Experimental results

Q: What saturation moment per atom has been measured for Sr1.85La0.15FeMoO6 (I4/m, polycrystal, tetragonal double perovskite, 5 K)?
A: 0.294 μB.

Q: What saturation moment per atom has been measured for CeFe10SiC0.5 (spontaneous magnetization at 300 K, 300 K)?
A: 0.52 μB.

Task: give the experimental result for Sr2Fe0.97V0.03MoO6 (polycrystal, extrapolated to 1/H = 0; partial B-site antisite disorder, 5 K).
Answer: saturation moment per atom 0.344 μB

Task: give the experimental result for CrO2 (P42/mnm, rutile, per Cr, as temperature approaches 0 K, 0 K).
Answer: saturation moment per atom 0.667 μB

Q: What saturation moment per atom has been measured for MnBi (0 K)?
A: 1.98 μB.

Q: What saturation moment per atom has been measured for Sr2FeMoO6 (film, grown at 960 C in mixed O2 and Ar)?
A: 0.4 μB.

Task: give the experimental result for Sr1.1La0.6Ba0.3FeMoO6 (Fm-3m, polycrystal, cubic double perovskite, 21.5% Fe/Mo antisite disorder).
Answer: saturation moment per atom 0.166 μB

Q: What saturation moment per atom has been measured for MgFe2O4 (Fd-3m, ceramic, spinel, slowly cooled at 10 C/h, 0 K)?
A: 0.103 μB.

Q: What saturation moment per atom has been measured for MnAl0.45Fe0.55F5?
A: 0.214 μB.

Task: give the experimental result for GdN (Fm-3m, B1).
Answer: saturation moment per atom 3.5 μB

Q: What saturation moment per atom has been measured for DyAl2 (Fd-3m, MgCu2 type (C15), 0 K)?
A: 2.9 μB.

Task: give the experimental result for Mn0.455Mg0.700Fe1.845O3.9952 (ceramic, extrapolated to 0 K from 77-293 K, 0 K).
Answer: saturation moment per atom 0.339 μB

Task: give the experimental result for Ni (from saturation magnetisation).
Answer: saturation moment per atom 0.6 μB

Task: give the experimental result for Fe0.85Ir0.15 (extrapolated to 0 K).
Answer: saturation moment per atom 1.67 μB

Task: give the experimental result for SrRuO3 (perovskite).
Answer: saturation moment per atom 0.32 μB

Q: What saturation moment per atom has been measured for Ni0.9735Sn0.0265 (quenched alloy, extrapolated to 0 K, 0 K)?
A: 0.49 μB.

Task: give the experimental result for Fe0.40Ni0.40B0.20 (amorphous, low temperature).
Answer: saturation moment per atom 0.9 μB

Task: give the experimental result for Lu3Fe5O12 (garnet, 0 K).
Answer: saturation moment per atom 0.254 μB

Q: What saturation moment per atom has been measured for La(Fe0.88Si0.12)13?
A: 1.63 μB.

Q: What saturation moment per atom has been measured for MnRhP (P-62m, Fe2P type)?
A: 1 μB.

Task: give the experimental result for Fe (Im-3m, bcc, from saturation magnetisation at 0 K).
Answer: saturation moment per atom 2.2 μB

Q: What saturation moment per atom has been measured for Ho3Fe5O12 (garnet, 0 K)?
A: 0.76 μB.

Q: What saturation moment per atom has been measured for Gd (extrapolated to 0 K)?
A: 7.55 μB.

Task: give the experimental result for MnFe1.5Cr0.5O4 (spinel).
Answer: saturation moment per atom 0.247 μB

Task: give the experimental result for Y3Fe4.9Mn0.1O11.9F0.1 (Ia-3d, garnet, 0 K).
Answer: saturation moment per atom 0.255 μB

Task: give the experimental result for Mn5Ge3 (P63/mcm, hexagonal Mn5Si3 (D8_8) type, earlier measurement).
Answer: saturation moment per atom 1.56 μB

Task: give the experimental result for Fe (bulk, saturation value).
Answer: saturation moment per atom 2.22 μB

Task: give the experimental result for Mn2SnO4 (Fd-3m, spinel).
Answer: saturation moment per atom 0.0543 μB

Task: give the experimental result for Fe (saturation moment at 0 K, 0 K).
Answer: saturation moment per atom 2.22 μB

Q: What saturation moment per atom has been measured for Sr2IrO4 (I41/acd, polycrystal, weak ferromagnet, value at 70 kOe, 5 K)?
A: 0.0071 μB.

Q: What saturation moment per atom has been measured for Ho6Mn23 (in applied field of 21 kOe, 4.2 K)?
A: 2.06 μB.

Q: What saturation moment per atom has been measured for Lu2Co12P7?
A: 0.19 μB.